Reported measurements

[experimental] Mg2SiO4 (Fd-3m, γ, spinel type (ringwoodite)): unit cell = a = 8.065 Å
[experimental] Tm6NiGe2S14 (hexagonal): unit cell = a = 9.532 Å, c = 5.886 Å
[experimental] Tl2O3 (Ia-3, D5_3 (bixbyite type)): unit cell = a = 10.57 Å
[experimental] Ni12P5 (powder, LT, Ni12P5 type): unit cell = c = 5.071 Å